composition	standard entropy (experimental) [cal/(mol K)]
KMg3AlSi3O10F2 (fluorphlogopite, 298.15 K)	76